Experimental results

CdS (at 633 nm, r13, clamped, magnitude only) | measured | Pockels coefficient 1.1 pm/V
ZnO (at 630 nm, hexagonal, 6mm, r13, clamped, magnitude; sign opposite to r33) | measured | Pockels coefficient 1.4 pm/V
SiO2 (at 600 nm, quartz, r41) | measured | Pockels coefficient -0.2 pm/V
KH2PO4 (at 632.8 nm, r41, unclamped, 295 K) | measured | Pockels coefficient -8.6 pm/V
LiNbO3 (at 633 nm, r42 = r51) | measured | Pockels coefficient 28 pm/V
CdS (at 1150 nm, wurtzite, r42, unclamped) | measured | Pockels coefficient 2 pm/V
KTiOAsO4 (at 632.8 nm, r23, unclamped, low frequency, 298 K) | measured | Pockels coefficient 15.4 pm/V
KH2PO4 (at 633 nm, r41 = r52) | measured | Pockels coefficient 8 pm/V
BaB2O4 (at 633 nm, β, r33, unclamped) | measured | Pockels coefficient 0.29 pm/V
LiNbO3 (trigonal, r33) | measured | Pockels coefficient 30.8 pm/V
BaB2O4 (β, r22, unclamped) | measured | Pockels coefficient 2.5 pm/V
RbH2PO4 (tetragonal, r63, unclamped) | measured | Pockels coefficient 14.3 pm/V
ZnTe (F-43m, zincblende, r41) | measured | Pockels coefficient 4 pm/V
Sr0.75Ba0.25Nb2O6 (tetragonal, r33-r13 combination) | measured | Pockels coefficient 1400 pm/V
KH2PO4 (at 546 nm, r41, unclamped, 298 K) | measured | Pockels coefficient 8.8 pm/V
KH2PO4 (r41 = r52) | measured | Pockels coefficient 8.6 pm/V